Si (acceptor, fourfold coordinated (FFC) configuration, for trivacancy) was studied experimentally, and its defect level below the conduction band equals 0.075 eV.
As measured, GaP (F-43m, zincblende, donor, for Si) is found to have a defect level below the conduction band of 0.082 eV.
Si (donor, for Sb) was studied experimentally, and its defect level below the conduction band equals 0.042 eV.
As measured, GaN (donor, extended-defect behaviour, linked to dislocations, for N vacancy) is found to have a defect level below the conduction band of 0.25 eV.
As measured, Si (acceptor, assigned to interstitial Co, site assignment unconfirmed, for Co) is found to have a defect level below the conduction band of 0.4 eV.
As measured, CdTe (donor, singly ionised Cd_i+, for Cd interstitial) is found to have a defect level below the conduction band of 0.01 eV.
As measured, Ge (donor, approximate value, for As) is found to have a defect level below the conduction band of 0.01 eV.
As measured, Ge (negatively charged divacancy, for divacancy) is found to have a defect level below the conduction band of 0.39 eV.
As measured, Ga2O3 (deep donor, Ir3+/Ir4+, Ga(II) site, optical threshold, for Ir) is found to have a defect level below the conduction band of 2.25 eV.
Ge (donor, for Li) was studied experimentally, and its defect level below the conduction band equals 0.0093 eV.
As measured, Si (n-type, thermal activation energy for electron emission, T^2-corrected, for Se-As pair) is found to have a defect level below the conduction band of 0.15 eV.
As measured, GaN (donor, irradiation-induced, for N vacancy) is found to have a defect level below the conduction band of 0.06 eV.
Si (acceptor, -/0, supposedly substitutional, for Ag) was studied experimentally, and its defect level below the conduction band equals 0.54 eV.
As measured, Si (donor (0/+), metastable neutral state, negative-U, n-type, under illumination, for interstitial boron) is found to have a defect level below the conduction band of 0.12 eV.
As measured, SiC (6H, acceptor (-/0), for V) is found to have a defect level below the conduction band of 0.65 eV.
As measured, Si (for Sb) is found to have a defect level below the conduction band of 0.043 eV.
Si (donor, substitutional, for Rh) was studied experimentally, and its defect level below the conduction band equals 0.57 eV.
SiC (film, 4H, Z1/2 level, n-type epilayer, for C vacancy) was studied experimentally, and its defect level below the conduction band equals 0.6 eV.
GaN (film, deep donor, neutron-irradiated undoped n-type, for Ga interstitial) was studied experimentally, and its defect level below the conduction band equals 0.8 eV.
As measured, CdS (donor, for In) is found to have a defect level below the conduction band of 0.03 eV.
As measured, Si (acceptor level (0/-), isolated monatomic hydrogen, approximate, for H) is found to have a defect level below the conduction band of 0.6 eV.
Si (metastable defect, for substitutional P-interstitial C pair) was studied experimentally, and its defect level below the conduction band equals 0.3 eV.
As measured, Si (for Ta) is found to have a defect level below the conduction band of 0.472 eV.
Ge (-/2-, substitutional, for Au) was studied experimentally, and its defect level below the conduction band equals 0.2 eV.
As measured, Si (donor, for Au) is found to have a defect level below the conduction band of 0.8 eV.
Si (acceptor, for carbon interstitial-carbon substitutional pair (CiCs)) was studied experimentally, and its defect level below the conduction band equals 0.1 eV.
As measured, SiC (6H, donor, deeper level, cubic site, for N) is found to have a defect level below the conduction band of 0.15 eV.
As measured, Si (minority-carrier trap, p-type Czochralski Si, for oxygen precipitate) is found to have a defect level below the conduction band of 0.41 eV.
As measured, ZnO (deep donor, Fe3+ to conduction band, optical ionisation threshold, for Fe) is found to have a defect level below the conduction band of 1.4 eV.
As measured, Si (Fd-3m, diamond, acceptor, for Pt) is found to have a defect level below the conduction band of 0.25 eV.
As measured, Si (double donor, substitutional, for S) is found to have a defect level below the conduction band of 0.29 eV.
SiC (4H, for V) was studied experimentally, and its defect level below the conduction band equals 1.1 eV.